UPt3
Band-gap energy: 0 eV

UAl2
Band-gap energy: 0 eV